Values from experiment

## Sn
Experimental results
Young's modulus: 58.2 GPa

## AgBr (Fm-3m, rock salt, along [110])
Experimental results
Young's modulus: 20.2 GPa

## W (polycrystal, polycrystalline average)
Experimental results
Young's modulus: 390 GPa

## SiC (F-43m, film, 3C, polycrystalline film on Si)
Experimental results
Young's modulus: 457 GPa

## Fe (bcc, along [100], 298 K)
Experimental results
Young's modulus: 124.8 GPa

## Al
Experimental results
Young's modulus: 67.6 GPa

## Fe (α bcc)
Experimental results
Young's modulus: 206 GPa

## MgO (ceramic, approximate, 298 K)
Experimental results
Young's modulus: 270 GPa

## Si ((100) face, undoped, 50 nm indentation depth)
Experimental results
Young's modulus: 165 GPa

## Al2O3 (ceramic, 99.8% alumina ceramic)
Experimental results
Young's modulus: 385 GPa

## Re (P63/mmc, hcp)
Experimental results
Young's modulus: 463 GPa

## Fe (Im-3m, polycrystal, bcc, average value, 298 K)
Experimental results
Young's modulus: 197 GPa

## Al (polycrystal, cold-drawn wire)
Experimental results
Young's modulus: 68.95 GPa

## Pd (annealed bulk metal, 298 K)
Experimental results
Young's modulus: 110 GPa

## CsNiF3 (P63/mmc, hexagonal, measured at 1-4 kHz, along c, 4 K)
Experimental results
Young's modulus: 31 GPa

## ZnO (ceramic, approximate, extrapolated to zero porosity)
Experimental results
Young's modulus: 125 GPa

## Ti (polycrystal, 298 K)
Experimental results
Young's modulus: 107 GPa

## W (polycrystal, drawn wire, 300 K)
Experimental results
Young's modulus: 386 GPa

## Au (film, 1 um sputtered film on silicon, from fit to SAW dispersion)
Experimental results
Young's modulus: 81.39 GPa

## MgO (polycrystal, hot-pressed Irtran, 298 K)
Experimental results
Young's modulus: 332 GPa

## (ZrO2)0.97(Y2O3)0.03 (ceramic, tetragonal, sintered, density 5.869 g/cm3)
Experimental results
Young's modulus: 208 GPa

## MgAl2O4 (Fd-3m, ceramic, spinel, 5% porosity)
Experimental results
Young's modulus: 238 GPa

## SiC (α)
Experimental results
Young's modulus: 455 GPa

## Re (P63/mmc, hcp)
Experimental results
Young's modulus: 472 GPa